When AlN (hexagonal) is measured, the Young's modulus is 330 GPa.